Reported measurements

- Ag8GeS6 (α'', photoconductivity): temperature slope of the gap (measured) -0.66 meV/K
- ZnSe (F-43m, zincblende, direct gap): temperature slope of the gap (measured) -0.45 meV/K
- Sb2S3: temperature slope of the gap (measured) -0.9 meV/K
- CdInTe2 (tetragonal (β), thermal gap, conductivity and Hall): temperature slope of the gap (measured) -0.254 meV/K